Laboratory data

Task: give the experimental result for Si (for Ga).
Answer: activation energy of diffusion 3.3 eV

Task: give the experimental result for NaCl (saturation range, Zn-predoped crystals, possible precipitation, for Zn).
Answer: activation energy of diffusion 0.52 eV

Q: What activation energy of diffusion has been measured for ZnO (possibly enhanced by gamma radiation from tracer source, for Zn, 928 to 1643 K)?
A: 3 eV.

Task: give the experimental result for Si (for Se, 1273 to 1523 K).
Answer: activation energy of diffusion 2.4 eV